Experimental results

- AgNO3 (specific gravity): density (experimental) 4.3 g/cm³
- NaH2PO4(H2O)2 (given as specific gravity): density (experimental) 1.91 g/cm³